composition, source, unit cell
"Ca3Li0.2875Nb1.7875Ga2.925O12 (Ia-3d, garnet, composition is that of the melt)", experimental, a = 12.54 Å
"ErRh1.1Sn3.6 (phase II (pseudotetragonal) or III (fcc), not distinguished)", experimental, a = 13.71 Å
Na6Cu3(B6P6O27(O2BOH)3)(H2O)2 (hexagonal), experimental, "a = 11.55 Å, c = 12.28 Å"
"Er (P63/mmc, hcp (A3))", experimental, "a = 3.54 Å, c = 5.6 Å"
"Cs2RbNdF7 (cubic, (NH4)3ZrF7 type)", experimental, a = 9.75 Å
"Ag1.5Cu0.5Se (Fm-3m, fcc, 523 K)", experimental, a = 6.11 Å
"GdHg (Pm-3m, CsCl type, 298 K)", experimental, a = 3.72 Å
"Ce1.9Co3Pu3.1 (I4/mcm, W5Si3 type, approximate composition, Ce-rich limit)", experimental, "a = 10.73 Å, c = 5.36 Å"
FeO(OH) (γ (lepidocrocite)), experimental, "a = 3.88 Å, b = 12.54 Å, c = 3.07 Å"
"Y3Co5Ni8B2 (P6/mmm, 298 K)", experimental, "a = 4.97 Å, c = 10.89 Å"
"Fe (bcc, matrix of Fe-N alloy)", experimental, a = 2.86 Å
Np (orthorhombic), experimental, "a = 4.73 Å, b = 4.89 Å, c = 6.66 Å"
Cd10(PO4)6F2 (apatite), experimental, c = 6.61 Å
"V2C (β, hexagonal)", experimental, c = 4.58 Å
NaBr (cubic), experimental, a = 5.98 Å
SiO2 (α-cristobalite), experimental, "a = 4.98 Å, c = 6.95 Å"